Reported measurements

[experimental] PbZrO3 (ceramic, orthorhombic, 298 K): static permittivity = 80